Reported measurements

Si (high-temperature regime, for Ge, 1303 to 1575 K) by measurement -> activation energy of diffusion 4.97 eV
Si (positive vacancy component, for Si) by measurement -> activation energy of diffusion 5.1 eV
Si (for In) by measurement -> activation energy of diffusion 4 eV
Ge (intrinsic diffusion, for Sb, 873 to 1193 K) by measurement -> activation energy of diffusion 2.55 eV
SrTiO3 (Mn-doped, approximate value, for H) by measurement -> activation energy of diffusion 1.3 eV
Si (interstitial Au, for Au, 973 to 1573 K) by measurement -> activation energy of diffusion 0.39 eV
AgI (α, for Ag) by measurement -> activation energy of diffusion 0.098 eV
Ti (Im-3m, β, below about 1200 C, for Cr) by measurement -> activation energy of diffusion 1.5871 eV
CdTe (Te-saturated, for Te, 783 to 1203 K) by measurement -> activation energy of diffusion 1.38 eV
BeO (P63mc, wurtzite, for Be, 1473 to 2073 K) by measurement -> activation energy of diffusion 2.72 eV
Nb (for H, 273 to 873 K) by measurement -> activation energy of diffusion 0.11 eV
Ti0.44Al0.56 (γ, for Ti) by measurement -> activation energy of diffusion 2.58 eV
PbS (S excess, for S) by measurement -> activation energy of diffusion 1.22 eV
Zn (for Zn) by measurement -> activation energy of diffusion 0.94534 eV
InSb (concentration dependence not accounted for, for Cd) by measurement -> activation energy of diffusion 1.1 eV
Cu2Te (α, for Ag) by measurement -> activation energy of diffusion 0.90458 eV
Xe (solid, for Xe) by measurement -> activation energy of diffusion 0.3196 eV
CoSi2 (film, volume diffusion, for Ge, 873 to 1073 K) by measurement -> activation energy of diffusion 3.1 eV
U (β, for H, 933 to 1023 K) by measurement -> activation energy of diffusion 0.15611 eV
SiO2 (amorphous, film, Cl-implanted thermal oxide, fit to out-diffusion above 700 C, for Cl) by measurement -> activation energy of diffusion 2 eV
SiC (β, for C, 2173 to 2473 K) by measurement -> activation energy of diffusion 8.7 eV
GaSb (slow component, for Li, 800 to 930 K) by measurement -> activation energy of diffusion 1.9 eV
GaAs (low concentration limit, average D, for Sn) by measurement -> activation energy of diffusion 2.7 eV
Fe (for Nb, 1059 to 1162 K) by measurement -> activation energy of diffusion 2.61 eV